Experimental results

## Ni (Fm-3m, fcc)
Lab-measured results
Young's modulus: 200 GPa

## SiC (6H, indentation on basal plane; platelets with minor 4H, 298 K)
Lab-measured results
Young's modulus: 470 GPa

## CaLa2S4
Lab-measured results
Young's modulus: 96 GPa

## Gd
Lab-measured results
Young's modulus: 55 GPa

## SiC (hexagonal)
Lab-measured results
Young's modulus: 430 GPa

## SiC (ceramic, 98% dense, spark plasma sintered, 298 K)
Lab-measured results
Young's modulus: 380 GPa

## Ag (polycrystal, 298 K)
Lab-measured results
Young's modulus: 80 GPa

## Al2O3 (amorphous, film, ALD film on Si substrate)
Lab-measured results
Young's modulus: 220 GPa